Values from experiment

| formula | formation enthalpy [kcal/mol], experimental |
|---|---|
| Ca2SiO4 (Ca-olivine) | -554 |
| SrSO4 | -331 |
| As (γ, yellow, relative to α gray As, 298 K) | 3.5 |
| (NH4)2PdCl6 | -244 |
| MgSiO3 (298 K) | -370 |
| Na2H2P2O7 (298 K) | -665 |
| Te (amorphous, relative to crystalline Te II, 298 K) | 2.7 |
| KBrO3 | -82 |
| Mg(OH)2 (brucite) | -217 |
| AlBr3 (298.15 K) | -132 |
| Ce2S3 (recalculated from published reaction heats, 298 K) | -284 |
| K2S2O7 | -474 |
| KClO3 | -90 |
| MgSO4 | -302 |
| UO2 (298 K) | -270 |
| N2H6SO4 | -230 |
| Cu(N3)2 (298 K) | 143 |
| LiAlH4 (298 K) | -26 |
| CaCN2 (298 K) | -84 |
| YCl3(H2O)6 (298 K) | -682 |
| Sb (amorphous, IV explosive, 298 K) | 2.5 |
| CdS (P63mc, wurtzite, 298 K) | -36 |
| TiB2 (hexagonal) | -70 |
| AlI3 | -71 |